Laboratory data

| compound | heat capacity [cal/(mol K)], measured |
|---|---|
| BaTiO3 (298 K) | 24 |